Measured properties

Kr (fcc, extrapolated to 0 K and zero pressure, 0 K) by measurement -> cohesive energy 11.2 kJ/mol
Al (atomization enthalpy at 25 C, 298 K) by measurement -> cohesive energy 330 kJ/mol